- Ta (298 K): heat capacity (measured) 25 J/(mol K)
- Cd (mean over 0-100 C, 273 to 373 K): heat capacity (measured) 26 J/(mol K)